NiCr2O4 (ferrimagnetic transition) | experimental | Curie temperature 65 K